Measured properties

[experimental] Ag (intrinsic fault): stacking-fault energy = 0.016 J/m²
[experimental] Si (Fd-3m, diamond cubic, intrinsic): stacking-fault energy = 0.065 J/m²
[experimental] Au (fcc, intrinsic stacking fault): stacking-fault energy = 0.032 J/m²
[experimental] Co (298 K): stacking-fault energy = 0.015 J/m²
[experimental] Co0.92Fe0.08 (intrinsic fault, 298 K): stacking-fault energy = 0.025 J/m²